compound, source, Pockels coefficient [pm/V]
"(NH4)2Cd2(SO4)3 (at 546 nm, langbeinite, r41, unclamped)", lab-measured, 0.7
BaTiO3 (r42 = r51), lab-measured, 820
"CdTe (r41, 300 K)", lab-measured, 6.8
Sr0.75Ba0.25Nb2O6 (r33), lab-measured, 1340
"GaAs (at 1060 nm, r41)", lab-measured, 1.4
"BaTiO3 (at 546 nm, tetragonal, r42, clamped)", lab-measured, 820
"LiNbO3 (at 633 nm, trigonal, r33)", lab-measured, 31
"ZnTe (at 569 nm, r41, unclamped)", lab-measured, 4.5